Task: give the experimental result for LiNbO3 (298 K).
Answer: electron mobility 0.8 cm²/(V s)

Q: What electron mobility has been measured for SnO2 (film, 8.4e+19 carriers per cm³, undoped, hydrolysis-deposited, 1100 A thick, Hall, 298 K)?
A: 32 cm²/(V s).

Task: give the experimental result for PbSe (intrinsic, 298 K).
Answer: electron mobility 1500 cm²/(V s)

Task: give the experimental result for ZnO (300 K).
Answer: electron mobility 160 cm²/(V s)

Task: give the experimental result for CdSe (film, 1.8e+13 carriers per cm³, evaporated film, through-thickness, trap-free value).
Answer: electron mobility 0.27 cm²/(V s)

Q: What electron mobility has been measured for GaSb (F-43m, zincblende, 77 K)?
A: 10000 cm²/(V s).

Task: give the experimental result for Pb0.95Sn0.05Se (Fm-3m, 7.9e+19 carriers per cm³, rock-salt, n-type, Sb-doped, Hall, 298 K).
Answer: electron mobility 248 cm²/(V s)

Task: give the experimental result for GaAs (film, n-type MBE, as grown, Nd 1.23e15 and Na 5.41e14 cm-3, Hall, 77 K).
Answer: electron mobility 63500 cm²/(V s)

Q: What electron mobility has been measured for CdS?
A: 140 cm²/(V s).

Q: What electron mobility has been measured for In2O3 (film, Mo-doped, hollow cathode sputtered)?
A: 70 cm²/(V s).

Q: What electron mobility has been measured for Mg2Si0.5Sn0.5 (1.9e+20 carriers per cm³, n-type, Sb-doped (y = 0.01), 298 K)?
A: 48 cm²/(V s).

Q: What electron mobility has been measured for Si (low doping, below 1e15 cm-3)?
A: 1360 cm²/(V s).

Task: give the experimental result for SrSnO3 (film, Sb-doped, pulsed laser deposited).
Answer: electron mobility 0.33 cm²/(V s)

Task: give the experimental result for GaAs (film, S-implanted annealed layer in Cr-doped substrate, sheet density 2.3e12 cm-2, 57 K).
Answer: electron mobility 3400 cm²/(V s)

Q: What electron mobility has been measured for GaN?
A: 1020 cm²/(V s).

Q: What electron mobility has been measured for Si (n-type, majority carrier, 298 K)?
A: 1300 cm²/(V s).

Q: What electron mobility has been measured for S (orthorhombic, drift, 298 K)?
A: 0.0005 cm²/(V s).

Q: What electron mobility has been measured for GaAs (film, 2e+15 carriers per cm³, MBE, low carbon content, 300 K)?
A: 7500 cm²/(V s).

Task: give the experimental result for Ag2S (β, n-type, temperature not stated for this phase).
Answer: electron mobility 160 cm²/(V s)

Task: give the experimental result for GaSb (zincblende, drift, 300 K).
Answer: electron mobility 3750 cm²/(V s)

Task: give the experimental result for GaSb (film, n-type, lightly Te-doped, MBE layer, Hall, 300 K).
Answer: electron mobility 4200 cm²/(V s)

Q: What electron mobility has been measured for Ga0.47In0.53As (film, 2e+14 carriers per cm³, nominally undoped n-type MOCVD epilayer on InP, nearly lattice-matched, Hall, 77 K)?
A: 100000 cm²/(V s).

Q: What electron mobility has been measured for InP (4.5e+07 carriers per cm³, Fe-doped semi-insulating, wafer annealed 900 C 50 h, Hall)?
A: 1900 cm²/(V s).

Q: What electron mobility has been measured for GaS (P63/mmc, hexagonal)?
A: 12 cm²/(V s).